Experimental results

By experiment, one obtains for Ge (elastic, 0 K) a Debye temperature of 375 K.

Measurements on Ti4AlN2.9 (413 MAX phase, diffraction) yield a Debye temperature of 700 K.

By experiment, one obtains for W (Im-3m, A2) a Debye temperature of 383 K.

By experiment, one obtains for Au (Debye fit to heat capacity where Cv is about half the Dulong-Petit value, calorimetric) a Debye temperature of 170 K.

Measurements on Zn (calculated from measured elastic constants, elastic) yield a Debye temperature of 305 K.

Measurements on CsBr yield a Debye temperature of 119 K.

Measurements on MgB2 (film, granular film with reduced Tc, resistivity) yield a Debye temperature of 1100 K.